Measured properties

As measured, In0.005PbSe (polycrystal, hot pressed) is found to have a nanoindentation hardness of 0.6 GPa.

As measured, MgO (substrate material) is found to have a nanoindentation hardness of 9 GPa.